Values from experiment

According to lab measurements, Pb5(PO4)3Cl (P63/m, pyromorphite) has a density of 7 g/cm³.